Reported measurements

GeO2 (in the basal plane, 300 K) by measurement -> linear thermal expansion coefficient 6 10⁻⁶/K
Co (293 to 473 K) by measurement -> linear thermal expansion coefficient 13.1 10⁻⁶/K
Al2O3 (ceramic, 99.9% purity, 313 to 673 K) by measurement -> linear thermal expansion coefficient 7.2 10⁻⁶/K
ThO2 (273 to 2000 K) by measurement -> linear thermal expansion coefficient 9.97 10⁻⁶/K
BN (ceramic, hot-pressed, perpendicular to pressing direction, 293 to 1273 K) by measurement -> linear thermal expansion coefficient 0.75 10⁻⁶/K
La0.8Ca0.2MnO3 by measurement -> linear thermal expansion coefficient 11.84 10⁻⁶/K
Ta2O5 (film) by measurement -> linear thermal expansion coefficient 1.64 10⁻⁶/K
SiO2 (amorphous, fused quartz) by measurement -> linear thermal expansion coefficient 0.45 10⁻⁶/K